formula	thermal conductivity (experimental) [W/(m K)]
Bi (rhombohedral, 298 K)	7.87